{"formula": "RbBe2BO3F2 (R32)", "source": "measured", "unit cell": "a = 4.434 Å, c = 19.758 Å"}
{"formula": "Pb5(VO4)3Cl (P63/m, vanadinite)", "source": "measured", "unit cell": "a = 10.323 Å, c = 7.346 Å"}